Measurements on Cu0.7Zn0.3 (brass, nominal 70/30 composition, 373 K) yield a resistivity of 6.91 μΩ cm.

By experiment, one obtains for Ni3Al (Pm-3m, L1_2, smoothed values, 300 K) a resistivity of 32.59 μΩ cm.

By experiment, one obtains for Cu (296 K) a resistivity of 1.726 μΩ cm.

By experiment, one obtains for Mo (293 K) a resistivity of 5.2 μΩ cm.

Measurements on Fe (solid at melting point, 1811 K) yield a resistivity of 122 μΩ cm.

Measurements on Fe2B (293 K) yield a resistivity of 38 μΩ cm.

Measurements on Zr (400 K) yield a resistivity of 60.3 μΩ cm.

By experiment, one obtains for GdB6 (ceramic, hot-pressed, extrapolated to zero porosity, 298 K) a resistivity of 44.7 μΩ cm.

By experiment, one obtains for Pt0.826Rh0.174 (nominal 10 wt% Rh) a resistivity of 18.9 μΩ cm.

By experiment, one obtains for Mo0.946Re0.054 (1173 K) a resistivity of 41.9 μΩ cm.

By experiment, one obtains for TiC0.92 (vapour-deposited, preferred orientation) a resistivity of 200 μΩ cm.

Measurements on Re (heading says room temperature, text says near 0 C) yield a resistivity of 18.9 μΩ cm.